Reported measurements

According to lab measurements, CsCdDyTe3 (orthorhombic) has a unit cell of a = 4.483 Å, b = 16.75 Å, c = 11.745 Å.

According to lab measurements, CaAl3(PO4)(PO3OH)(OH)6 (crandallite, hexagonal axes) has a unit cell of a = 7.007 Å.

According to lab measurements, SrAl12O19 (P63/mmc, magnetoplumbite, along c) has a unit cell of c = 21.99 Å.

According to lab measurements, Ca3Al2N4 (monoclinic, second polymorph) has a unit cell of a = 10.606 Å, b = 8.26 Å, c = 5.517 Å.

In the laboratory, Ag1.1Hg0.9 (P63/mmc, schachnerite) shows a unit cell of a = 2.978 Å, c = 4.842 Å.

According to lab measurements, Np2O5 (monoclinic) has a unit cell of b = 6.584 Å.

According to lab measurements, ZrO2 (P42/nmc, film, tetragonal, first tetragonal phase in plasma-sprayed ZrO2-Y2O3 coating, may contain Y) has a unit cell of a = 3.629 Å, c = 5.197 Å.

In the laboratory, Cs2FeF5 (298 K) shows a unit cell of a = 7.84 Å, b = 5.95 Å, c = 12.567 Å.

According to lab measurements, PbGa12O19 (P63/mmc, magnetoplumbite, along c) has a unit cell of c = 23.056 Å.

According to lab measurements, Rb2MoO4 (powder, I, monoclinic) has a unit cell of a = 12.821 Å, b = 6.253 Å, c = 7.842 Å.

According to lab measurements, CaTiO3 (perovskite, monoclinic (pseudocubic)) has a unit cell of a = 7.65 Å, b = 7.65 Å, c = 7.65 Å.

In the laboratory, W25O73 (long-term heating in vacuo) shows a unit cell of a = 11.93 Å, b = 3.82 Å, c = 59.72 Å.